| composition | refractive index, lab-measured |
|---|---|
| LiNbO3 (5% MgO-doped, in the basal plane) | 2.2272 |
| CaMg2Cl6(H2O)12 (at 589 nm, tachyhydrite, along c, 298 K) | 1.512 |